Values from experiment

Mg2GeO4 (at 589 nm, olivine, least principal value) was studied experimentally, and its refractive index equals 1.698.

As measured, ZnSe (at 6250 nm) is found to have a refractive index of 2.42.

As measured, GaP (at 10600 nm) is found to have a refractive index of 2.9.

CaMgSi2O6 (C2/c, at 589 nm, diopside, natural crystal, yellow light, least principal value) was studied experimentally, and its refractive index equals 1.6727.

As measured, NaAlSi3O8 (at 589 nm, albite, high-temperature, greatest principal value) is found to have a refractive index of 1.5357.

As measured, (NH4)2SO4 (at 589 nm) is found to have a refractive index of 1.521.

As measured, Al2O3 (film, at 5000 nm) is found to have a refractive index of 1.578.

As measured, BeMg(AlO2)4 (at 589 nm, least principal value) is found to have a refractive index of 1.716.